compound & method & hole mobility [cm²/(V s)] \\
\hline
Cu2O (approximate average value, 170 K) & experiment & 200 \\
Cu2O (film, epitaxial film, highest reported) & experiment & 26 \\
GaAs0.99Sb0.01 (film, 1.8e+15 carriers per cm³, vapour-grown single-crystal epitaxial film, 300 K) & experiment & 220 \\
Zr0.5Hf0.5CoSn0.3Sb0.7 (F-43m, 6.7e+20 carriers per cm³, half-Heusler, p-type, Sn-doped, nominal composition, 298 K) & experiment & 13 \\
Sb2Te3 (R-3m, film, 2.2e+19 carriers per cm³, p-type, 121 nm thick epitaxial film, in the basal plane, Hall, 298 K) & experiment & 305 \\
GaAs (film, 7.1e+14 carriers per cm³, p-type, Mn-doped, MBE layer, Hall, 77 K) & experiment & 7200 \\
C (Fd-3m, diamond, boron-doped, HPHT-grown, Hall, 180 K) & experiment & 7200 \\
CrSi2 (8.5e+20 carriers per cm³, p-type, along c, Hall, 298 K) & experiment & 21 \\